Measured properties

compound, source, refractive index
"CaCu(VO4)(OH) (at 589 nm, calciovolborthite)", experimental, 2
"BeSO4(H2O)4 (at 486 nm, in the basal plane)", experimental, 1.5
"Rb2Ni(SO4)2(H2O)6 (at 486 nm, least principal value)", experimental, 1.5
"SiO2 (amorphous, bulk silica)", experimental, 1.5
"InAs (at 632 nm, 298 K)", experimental, 4
"SrVSi2O7 (at 589 nm, haradaite, middle principal value)", experimental, 1.7
"Ca2SiB5O9(OH)5 (at 589 nm, howlite, middle principal value)", experimental, 1.6
"NaCa2Fe5Al2Si6O22(OH)2 (C2/m, at 589 nm, hastingsite, greatest principal value)", experimental, 1.7
"SiO2 (at 589 nm, quartz (chalcedony), mean index)", experimental, 1.5
"Al2O3 (at 589 nm, α (corundum), in the basal plane)", experimental, 1.8
"CaCO3 (Pnma, at 589 nm, aragonite, middle principal value)", experimental, 1.7
"TiO2 (I41/amd, at 550 nm, anatase, weighted mean over directions)", experimental, 2.5